Researchers measured CdTe (polycrystal, at 8000 nm, 298 K) and found that its refractive index is 2.7.

When SiO2 (at 589 nm, low-temperature quartz, in the basal plane) is measured, the refractive index is 1.5.

Researchers measured NaMg2CrSi3O10 (at 589 nm, krinovite, least principal value) and found that its refractive index is 1.7.

Researchers measured LiNbO3 (at 600 nm, in the basal plane) and found that its refractive index is 2.3.

Researchers measured K3Li2Nb5O15 (at 625 nm, along c, 298 K) and found that its refractive index is 2.2.

Researchers measured CaAl3(PO4)2(OH)5(H2O) (R-3m, at 589 nm, crandallite, fibrous natural mineral, along c) and found that its refractive index is 1.6.

When Ca4MgB12As2O28(H2O)18 (at 589 nm, teruggite, least principal value) is measured, the refractive index is 1.5.

When LiAlOHPO4 (at 589 nm, greatest principal value) is measured, the refractive index is 1.6.

When YbSiO3 (at 589 nm, least principal value) is measured, the refractive index is 1.7.

When RbI (long-wavelength limit, n infinity) is measured, the refractive index is 1.6.

When Ca2Al(PO4)2(OH) (P21/m, at 589 nm, bearthite, least principal value) is measured, the refractive index is 1.7.

Researchers measured BN (amorphous) and found that its refractive index is 1.7.